{"formula": "Al (at 1240 nm)", "source": "measured", "extinction coefficient": 12.464}